| compound | unit cell, experimental |
|---|---|
| K5Tc(CN)6 (face-centred cubic) | a = 12.16 Å |